{"formula": "W ((110) face, low coverage, for Na)", "source": "lab-measured", "heat of adsorption [eV]": 2.51}
{"formula": "W (film, constant up to about 60% coverage, for N2, 298 K)", "source": "lab-measured", "heat of adsorption [eV]": 4.1196}
{"formula": "Fe (film, surface cleanliness not verified spectroscopically, for C2H4)", "source": "lab-measured", "heat of adsorption [eV]": 3}
{"formula": "Si ((111) face, desorption energy at low coverage, 7x7 surface, approximate, for Cs)", "source": "lab-measured", "heat of adsorption [eV]": 2.15}
{"formula": "W (evaporation energy of adsorbed atoms, for Cs)", "source": "lab-measured", "heat of adsorption [eV]": 2.83}
{"formula": "W ((111) face, initial adsorption energy, for Ba)", "source": "lab-measured", "heat of adsorption [eV]": 3.77}
{"formula": "W (low coverage, for Sr)", "source": "lab-measured", "heat of adsorption [eV]": 4.21}
{"formula": "Mo (polycrystal, mean desorption energy from Arrhenius fit of surface lifetime, per adatom, for F, 1350 to 1830 K)", "source": "lab-measured", "heat of adsorption [eV]": 4.63}